{"formula": "Al (ccp)", "source": "experimental", "stacking-fault energy [J/m²]": 0.14}
{"formula": "Ni (approximate value)", "source": "experimental", "stacking-fault energy [J/m²]": 0.13}